Reported measurements

According to lab measurements, Ni (fcc) has an elastic constant C12 of 140 GPa.